Nd (P63/mmc, polycrystal, α, double hexagonal close-packed, 298 K) | measured | resistivity 64.3 μΩ cm
Mg (99.93% purity, 393 K) | measured | resistivity 6.369 μΩ cm
Li (residual resistivity subtracted, 200 K) | measured | resistivity 5.704 μΩ cm
Cu (international annealed copper standard, 293 K) | measured | resistivity 1.72 μΩ cm
Cu0.8701Pd0.1299 (273 K) | measured | resistivity 11.99 μΩ cm
Fe (1073 K) | measured | resistivity 106 μΩ cm
Yb (fcc, 298 K) | measured | resistivity 25.1 μΩ cm
Mg (along c, 298 K) | measured | resistivity 3.5 μΩ cm
NbTe2 (ceramic, sintered bar, 300 K) | measured | resistivity 260 μΩ cm
Na (356.45 K) | measured | resistivity 6.53 μΩ cm
Ni (300 K) | measured | resistivity 7.31 μΩ cm
Ag (99.98% purity, 291 K) | measured | resistivity 1.63 μΩ cm
Tb (hcp, 298 K) | measured | resistivity 114 μΩ cm
Ag0.4Pd0.6 (maximum of the alloy series, at about 40 wt% Ag) | measured | resistivity 42 μΩ cm
EuCu2P2 (I4/mmm, polycrystal, ThCr2Si2 type, cold-pressed and annealed, about 13% Cu-deficient, 298 K) | measured | resistivity 134 μΩ cm
Np (γ, 879 K) | measured | resistivity 109.7 μΩ cm
Cu0.7Zn0.3 (printed as conductivity, 298 K) | measured | resistivity 6.25 μΩ cm
Au0.98Mg0.02 (disordered solid solution, probably at room temperature) | measured | resistivity 4.56 μΩ cm
Cu2GeTe3 (conductivity, metallic, 298 K) | measured | resistivity 714.3 μΩ cm
Pt0.826Rh0.174 (273 K) | measured | resistivity 18.4 μΩ cm
PdMn (34 wt% Mn alloy, 293 K) | measured | resistivity 96 μΩ cm
Mo64Ru16P20 (amorphous) | measured | resistivity 300 μΩ cm
Er (273 K) | measured | resistivity 79 μΩ cm
Ni (1073 K) | measured | resistivity 45 μΩ cm